composition, source, Vickers hardness [kgf/mm²]
"C (Fd-3m, (110) face, diamond, natural type IIa, 1 kg load, along <001>, 293 K)", measured, 11700
Pt0.826Rh0.174 (annealed), measured, 65
"Al2O3 (ceramic, laser-deposited sector of graded structure, 0.3 kgf load)", measured, 2370
"FeO(OH) (goethite, coarsely crystalline)", measured, 803
"WSi2 (tetragonal, microhardness, 50 g load)", measured, 1090
"Ag3SbS3 (pyrargyrite, natural mineral, 100 g load, parallel to cleavage)", measured, 106
"Zr60Ni25Al15 (amorphous, bulk metallic glass)", measured, 502
Rh0.883Pt0.117 (HV 5), measured, 165
"Pd (soft state, approximate)", measured, 40
"Ni (film, electrodeposited, sulfamate-chloride bath)", measured, 190
"Mg80Y5Ni15 (amorphous, melt-spun ribbon)", measured, 224
MoBe12, measured, 950
"U (polycrystal, fine-grained, rolled at 550 C, quenched from 722 C, 99.95% pure)", measured, 250
"ZrN (film, cathodic arc ion plated coating, 5-7 um thick)", measured, 3200
"AlN (hexagonal, inclusion in steel)", measured, 856
"W0.16NbMoTa (Im-3m, polycrystal, bcc, as-deposited by laser cladding, contains gas pores)", measured, 476
ZrC (298 K), measured, 2600
"V (Im-3m, bcc)", measured, 165
"SiC (ceramic, sintered, HV 0.2, 295 K)", measured, 2840
"Sc (polycrystal, approximate, evaluated value, 298 K)", measured, 85
"W0.16NbMoTa (Im-3m, polycrystal, bcc, laser cladding deposited)", measured, 476
"Rh (film, electrodeposited, 10 g load)", measured, 870
"Ta2Si (I4/mcm, C16)", measured, 1500
"Al2O3 (corundum, microhardness)", measured, 2300